formula	unit cell (lab-measured)
CuPbBi7S12 (orthorhombic)	a = 11.19 Å, b = 11.49 Å, c = 4.02 Å
FePb3Sn4Sb2S14 (cylindrite, H component subcell of misfit layer structure)	a = 11.71 Å, b = 3.67 Å, c = 6.32 Å